{"formula": "Pr (α, elastic, 0 K)", "source": "experimental", "Debye temperature [K]": 153}
{"formula": "Fe9(PO4)O8 (from Mössbauer absorption area, 232-850 K, paramagnetic)", "source": "experimental", "Debye temperature [K]": 326}